Experimental results

| composition | magnetic order, lab-measured |
|---|---|
| Co3CdN (perovskite) | ferromagnetic |
| HoMnO3 (perovskite) | antiferromagnetic |
| Mn3Ga (D0_22) | ferrimagnetic |
| TmCu3Mn4O12 (Im-3, A-site-ordered perovskite) | ferrimagnetic |